Measured properties

[measured] MnAs0.9P0.1 (Pnma, MnP type, approximate; double-helix spin order): Néel temperature = 230 K
[measured] MnO2 (pyrolusite): Néel temperature = 90 K